Measured properties

As measured, U (Im-3m, γ, bcc, phase stable above 1047 K) is found to have a density of 18 g/cm³.